Measured properties

Ge (P-doped, transverse, 4.2 K) by measurement -> electron mass 0.077 m_e
CdTe (F-43m, zincblende) by measurement -> electron mass 0.093 m_e
PbTe (density-of-states mass, derived from measured band masses) by measurement -> electron mass 0.1 m_e
Si (transverse, 300 K) by measurement -> electron mass 0.197 m_e